Al by measurement -> work function 4.41 eV
Y2O3 by measurement -> work function 3.3 eV
Ge ((111) face, cleaved, then heated at 350 C) by measurement -> work function 4.61 eV
Cu by measurement -> work function 4.76 eV